Reported measurements

IrSbS (pyrite-type derivative, ordered, 298 K) | experimental | unit cell a = 6.036 Å
Al (99.971% purity) | experimental | unit cell a = 4.05 Å
B50C2 (P42/nnm, α-tetragonal boron type) | experimental | unit cell a = 8.722 Å, c = 5.08 Å
Cu3Sn (ε) | experimental | unit cell a = 4.328 Å, b = 5.521 Å
PrHg (Pm-3m, B2) | experimental | unit cell a = 3.791 Å
PdBi2 (α (mC12)) | experimental | unit cell a = 12.74 Å, b = 4.25 Å, c = 5.665 Å
LuGaZn2O5 (P63/mmc, (1,2)-type) | experimental | unit cell a = 3.365 Å, c = 22.05 Å
ThP0.7 (Fm-3m, NaCl type) | experimental | unit cell a = 5.818 Å
RbHS (Fm-3m, B1, high-temperature form, above 130 C) | experimental | unit cell a = 6.92 Å
KNO2 (VII, monoclinic, 173 K) | experimental | unit cell a = 8.397 Å, b = 4.773 Å, c = 7.644 Å
Ba3P2 (I-43d, powder, anti-Ce2S3 type (defect Th3P4)) | experimental | unit cell a = 9.775 Å
Ca2SiO4 (γ (calico-olivine)) | experimental | unit cell a = 5.078 Å, b = 11.225 Å, c = 6.76 Å
KHCO3 (monoclinic, P21/a setting) | experimental | unit cell c = 3.708 Å
(BaTiO3)0.9(NdNbO4)0.1 (ceramic, tetragonal perovskite, 298 K) | experimental | unit cell a = 3.993 Å, c = 4.03 Å
InAsO4(H2O) (triclinic) | experimental | unit cell a = 5.5 Å, b = 5.72 Å, c = 6.685 Å
Eu3In2P4 (orthorhombic, 90 K) | experimental | unit cell a = 16.097 Å, b = 6.699 Å, c = 4.271 Å
V2C (β', hexagonal, ordered phase, quenched from 1800 K) | experimental | unit cell a = 4.997 Å, c = 4.568 Å
SmNiO3 (orthorhombic) | experimental | unit cell a = 5.336 Å, b = 5.431 Å, c = 7.568 Å
Se (red α, monoclinic) | experimental | unit cell a = 9.054 Å, b = 9.083 Å
BaCrO3 (P63/mmc, 6H) | experimental | unit cell a = 5.629 Å, c = 13.698 Å
GaPO4 (orthorhombic (pseudotetragonal), metastable modification) | experimental | unit cell b = 6.95 Å
MgPr (Pm-3m, CsCl type, 298 K) | experimental | unit cell a = 3.888 Å
TmOOH | experimental | unit cell a = 6.015 Å, b = 3.59 Å, c = 4.25 Å
PbU2Se5 (orthorhombic) | experimental | unit cell a = 8.605 Å, b = 7.788 Å, c = 12.27 Å